| formula | heat of adsorption [kcal/mol], lab-measured |
|---|---|
| Cr (film, initial heat, dissociative chemisorption, per mole H2, for H2) | 45 |
| Pt (chemisorption, for H2) | 27 |
| Pd (dilute layer, chemisorption, for H2) | 27 |
| Cr (film, for H2, 298 K) | 45 |
| W ((111) face, for Xe) | 9.3 |
| Ni ((100) face, per H atom, relative to atomic H, 4-center site, for H) | 64 |
| Ir ((321) face, fcc, maximum, initial low coverage, for Xe) | 7.8 |
| CoCl2 (zero surface coverage, for 1-chlorobutane, 323 to 353 K) | 9.36 |
| Re (polycrystal, most strongly bound state (beta), for CO, 298 K) | 54 |
| Cr2O3 (initial heat, reduced surface, for O2, 273 K) | 50 |
| C (powder, graphite, graphitized carbon black, zero coverage, for C6H6) | 10.1 |
| W (desorption energy, dilute layer, for Th) | 204 |
| C (graphite, graphitized carbon black, isosteric, zero-coverage limit, for C5H12, 372 to 463 K) | 8.61 |
| W (film, chemisorption, low coverage, for C2H4, 298 K) | 102 |
| Pd ((210) face, initial, zero coverage, for CO) | 35 |
| W (independent of coverage, for H2, 90 K) | 35 |
| C (powder, graphite, isosteric, zero-coverage limit, graphitized carbon black, for Kr, 302 to 403 K) | 3.2 |
| Ni ((111) face, for C) | 171 |
| Ru ((101) face, most strongly bound state, for CO, 300 K) | 28.2 |
| W ((110) face, for H2) | 35 |
| Ir ((511) face, fcc, maximum, initial low coverage, for Xe) | 7.2 |
| W ((110) face, low coverage, per adsorbed atom, for C) | 200 |
| W (zero coverage, above 195 K, for H2) | 46 |
| Pd ((110) face, initial heat, for CO) | 40 |